[experimental] AlPO4 (berlinite (α)): heat capacity = 93.18 J/(mol K)
[experimental] TiO (298 K): heat capacity = 39.98 J/(mol K)
[experimental] SiC (300 K): heat capacity = 27.6 J/(mol K)
[experimental] CaSO4(H2O)0.5 (298 K): heat capacity = 118.1 J/(mol K)